Laboratory data

## GdMnO3 (with weak parasitic ferromagnetism)
Experimental results
magnetic order: antiferromagnetic

## Mn0.99CoGe1.01 (Pnma, polycrystal, TiNiSi type)
Experimental results
magnetic order: ferromagnetic

## Fe(OH)2 (planar antiferromagnet)
Experimental results
magnetic order: antiferromagnetic

## NiWO4 (ferromagnetic chains, antiferromagnetic alignment of layers)
Experimental results
magnetic order: antiferromagnetic

## EuTe4 (film)
Experimental results
magnetic order: antiferromagnetic

## NiMnSb (semi-Heusler)
Experimental results
magnetic order: ferromagnetic

## YFeO3 (Pnma, weak ferromagnetism from spin canting)
Experimental results
magnetic order: antiferromagnetic

## KRbAgF4 (2D ferromagnetic coupling)
Experimental results
magnetic order: ferromagnetic

## (Fe0.65Ni0.35)75P16B6Al3 (amorphous)
Experimental results
magnetic order: ferromagnetic

## LaVO3 (P21/c, monoclinic, C-type spin order)
Experimental results
magnetic order: antiferromagnetic

## NaFePO4 (Pnma, olivine, collinear spins along b-axis)
Experimental results
magnetic order: antiferromagnetic

## BiFeO3 (perovskite, G-type)
Experimental results
magnetic order: antiferromagnetic

## NdCu3Fe4O12 (perovskite)
Experimental results
magnetic order: antiferromagnetic

## U2Ga3 (orthorhombic)
Experimental results
magnetic order: ferromagnetic

## CsNiBr3
Experimental results
magnetic order: antiferromagnetic

## La0.84Sr0.16MnO3 (perovskite)
Experimental results
magnetic order: ferromagnetic

## Na2Fe2F7 (weberite)
Experimental results
magnetic order: ferrimagnetic

## NdRhIn5 (propagation vector (1/2, 0, 1/2))
Experimental results
magnetic order: antiferromagnetic

## Co2MnGe (Heusler)
Experimental results
magnetic order: ferromagnetic

## KMnCl3 (Pnma, β, spiral along b)
Experimental results
magnetic order: antiferromagnetic

## ErSb (NaCl type)
Experimental results
magnetic order: antiferromagnetic

## Fe (Fm-3m, γ (fcc), large fcc precipitates in Cu matrix)
Experimental results
magnetic order: antiferromagnetic

## FeTe (bi-stripe order)
Experimental results
magnetic order: antiferromagnetic

## PrFeO3 (orthorhombic distorted perovskite, Fe spins slightly canted, weak ferromagnetism)
Experimental results
magnetic order: antiferromagnetic

## LaMnO3.025 (polycrystal, orthorhombic perovskite, canted, with ferromagnetic component; cation-deficient)
Experimental results
magnetic order: antiferromagnetic

## Nd3Ga5O12 (garnet)
Experimental results
magnetic order: antiferromagnetic

## GdVO3 (Pnma, GdFeO3-type perovskite, C-type spin order of V)
Experimental results
magnetic order: antiferromagnetic

## CrOCl (Pmmn)
Experimental results
magnetic order: antiferromagnetic

## La0.94Bi0.06MnO3 (orthorhombic)
Experimental results
magnetic order: ferromagnetic

## ZnFeF5(H2O)2 (1D, 1.5 K)
Experimental results
magnetic order: antiferromagnetic

## MnO (manganosite)
Experimental results
magnetic order: antiferromagnetic

## Mn3GaN
Experimental results
magnetic order: antiferromagnetic